Reported measurements

- HfC ((100) face, emitter tip, from Fowler-Nordheim slope and energy distribution): work function (measured) 3.26 eV